CaWO4 (I41/a, at 589 nm, scheelite, polished section) by measurement -> reflectance 11 %
W (at 650 nm) by measurement -> reflectance 54 %
MoS2 (at 700 nm, molybdenite, R2, higher of two polarisations) by measurement -> reflectance 44 %
Sb2S2O (at 400 nm, kermesite, R1, minimum of bireflectance pair) by measurement -> reflectance 31 %
V2O3 (R-3c, at 650 nm, karelianite, corundum type, natural mineral with about 4% Fe2O3) by measurement -> reflectance 19 %
Pd (at 600 nm, polished surface, 293 K) by measurement -> reflectance 55 %
W (at 500 nm) by measurement -> reflectance 50 %
Pb2Bi2S5 (Pnma, at 400 nm, cosalite, R2, higher polarised reflectance) by measurement -> reflectance 50 %
MoS2 (at 650 nm, molybdenite, in the basal plane) by measurement -> reflectance 40 %
PdSbSe (P213, at 546 nm, milotaite, natural) by measurement -> reflectance 48 %
Fe2O3 (R-3c, at 589 nm, hematite, in the basal plane) by measurement -> reflectance 29 %
C (Fd-3m, at 20000 nm, diamond) by measurement -> reflectance 17 %
CuGaS2 (at 540 nm, gallite) by measurement -> reflectance 22 %
FeIn2S4 (indite, rounded value) by measurement -> reflectance 29 %
FeS (at 650 nm, mackinawite, minimum of bireflectance, natural mineral) by measurement -> reflectance 23 %
Rh (film, at 600 nm, evaporated on glass, 293 K) by measurement -> reflectance 80 %
FeO(OH) (goethite, visible light) by measurement -> reflectance 17 %
Cu6TlSe4 (at 640 nm, sabatierite, R2 of anisotropic section) by measurement -> reflectance 25 %
CuSe (at 589 nm, klockmannite, R'e, apparent extraordinary ray, may be oblique to c, along c) by measurement -> reflectance 34 %
Tl3AsS3 (R3m, at 546 nm, ellisite) by measurement -> reflectance 29 %
InSb (at 206.6 nm, derived from measured dielectric function) by measurement -> reflectance 57 %
Ni (at 1700 nm, polished plate, 5 deg incidence, 298 K) by measurement -> reflectance 73 %
Ni4.77As2 (at 580 nm, orcelite, polished section) by measurement -> reflectance 52 %
HgS (F-43m, at 400 nm, metacinnabar, natural mineral, polished section) by measurement -> reflectance 29 %